Values from experiment

Task: give the experimental result for Bi2Te3 (tellurobismuthite).
Answer: density 7.74 g/cm³